Measured properties

[measured] Pb0.26Tl0.74 (for Pb): diffusion prefactor D0 = 0.69 cm²/s
[measured] Pb (fcc, for Pb): diffusion prefactor D0 = 1.4 cm²/s
[measured] KCl (Bi2+ ion, for Bi, 673 to 947 K): diffusion prefactor D0 = 0.0056 cm²/s
[measured] Na (bcc, divacancy term of two-exponential fit, for Na): diffusion prefactor D0 = 0.29 cm²/s
[measured] Ge (for Al, 1023 to 1123 K): diffusion prefactor D0 = 160 cm²/s
[measured] Ni (for Cu, 1073 to 1323 K): diffusion prefactor D0 = 0.72 cm²/s
[measured] Si (interstitial, for Au, 773 K): diffusion prefactor D0 = 0.0003 cm²/s
[measured] Pr (β, for In, 1073 to 1173 K): diffusion prefactor D0 = 0.096 cm²/s